Reported measurements

Q: What Young's modulus has been measured for Fe (α, bcc, along [110])?
A: 222 GPa.

Task: give the experimental result for Fe0.978V0.022 (minor C, Si, Mn, 0.27% Ni impurities, 298 K).
Answer: Young's modulus 215 GPa

Q: What Young's modulus has been measured for Ni (isotropic, unmagnetised)?
A: 219 GPa.

Task: give the experimental result for SiO2 (amorphous, fused silica, 298 K).
Answer: Young's modulus 76 GPa

Q: What Young's modulus has been measured for Al2O3 (R-3c, α, sapphire, along 30° to c)?
A: 379 GPa.

Task: give the experimental result for MgO (along [100], 298 K).
Answer: Young's modulus 248 GPa

Task: give the experimental result for TeO2.
Answer: Young's modulus 45 GPa

Q: What Young's modulus has been measured for H2O (ice, length parallel to freezing surface, perpendicular to the other in-plane specimen, in the basal plane, 247 K)?
A: 9.3 GPa.

Task: give the experimental result for Si ((111) cleavage).
Answer: Young's modulus 170 GPa

Q: What Young's modulus has been measured for Zn (hcp, commercial purity)?
A: 97 GPa.

Task: give the experimental result for GaN (film).
Answer: Young's modulus 356 GPa

Q: What Young's modulus has been measured for Si ((100) face, along [110])?
A: 169 GPa.

Task: give the experimental result for BN (ceramic, hexagonal, hot-pressed, parallel to pressing direction, 298 K).
Answer: Young's modulus 86 GPa

Task: give the experimental result for Fe (polycrystal, average modulus, 298 K).
Answer: Young's modulus 207 GPa

Task: give the experimental result for Pt0.9Ir0.1.
Answer: Young's modulus 210 GPa

Q: What Young's modulus has been measured for Si3N4 (amorphous, film, PECVD)?
A: 143 GPa.